Laboratory data

| formula | refractive index, measured |
|---|---|
| Ca3Mg(SiO4)2 (at 589 nm, merwinite) | 1.712 |
| LiNbO3 (at 50000 nm, in the basal plane) | 2.54 |
| MgF2 (at 590 nm, tetragonal, in the basal plane) | 1.38 |
| LiAlSi2O6 (at 589 nm, β-spodumene, in the basal plane) | 1.518 |
| SiO2 (amorphous, at 633 nm) | 1.45 |
| Mg2SiO4 (Pnma, at 1140 nm, forsterite, greatest principal value) | 1.669 |
| Na0.8Ca0.2Al1.2Si2.8O8 (at 589 nm, plagioclase (oligoclase), natural, An20, middle principal value) | 1.5428 |
| TlI (at 550 nm) | 2.78 |